Cu3AsS4 (Pmn21, enargite, greatest principal value) | experimental | refractive index 3.12
ThO2 (film, at 550 nm) | experimental | refractive index 1.87
BeAl2O4 (at 589 nm, chrysoberyl, synthetic alexandrite, greatest principal value) | experimental | refractive index 1.751
CuSO4(H2O)7 (at 589 nm, boothite, least principal value) | experimental | refractive index 1.47
Ca(UO2)(CO3)2(H2O)5 (at 589 nm, zellerite, middle principal value) | experimental | refractive index 1.559
SiO2 (at 589 nm, low cristobalite (α), tetragonal, along c) | experimental | refractive index 1.482
NH4H2PO4 (at 550 nm, wavelength approximate, in the basal plane) | experimental | refractive index 1.52
NH4H2PO4 (at 589 nm, tetragonal, greatest principal value) | experimental | refractive index 1.525
Cr (film, at 301 nm) | experimental | refractive index 1.53
HgS (at 11000 nm, along c) | experimental | refractive index 2.8
Ca(IO3)2(H2O)6 (at 1060 nm, along b, 298 K) | experimental | refractive index 1.625
K2Pt(NO2)2Br2Cl2 (middle principal value) | experimental | refractive index 1.801
FeSiF6(H2O)6 (at 589 nm, in the basal plane) | experimental | refractive index 1.361
BaTiO3 (amorphous, film, quasi-amorphous polar film under compressive stress, along in plane, perpendicular to pulling direction) | experimental | refractive index 1.88
Ca2AlFeO5 (at 671 nm, brownmillerite, lithium light, middle principal value) | experimental | refractive index 2.01
Na2B4O7(H2O)10 (at 589 nm, borax) | experimental | refractive index 1.468
NaAlSiO4 (at 589 nm, nepheline (hexagonal), along c) | experimental | refractive index 1.533
(NH4)2Cr2O7 (at 589 nm, middle principal value) | experimental | refractive index 1.8
NaAlSi2O6 (polycrystal, at 589 nm, jadeite, natural jade, least principal value) | experimental | refractive index 1.654
SrWO4 (I41/a, at 546.1 nm, scheelite, in the basal plane) | experimental | refractive index 1.8696
SiC (α, in the basal plane, 298 K) | experimental | refractive index 2.654
Si (amorphous, film, at 1550 nm, telecom C-band, hydrogenated a-Si:H waveguide) | experimental | refractive index 3.6
CuCl2(H2O)2 (at 589 nm, greatest principal value, 298 K) | experimental | refractive index 1.742
CaMgSiO4 (at 589 nm, monticellite, middle principal value) | experimental | refractive index 1.674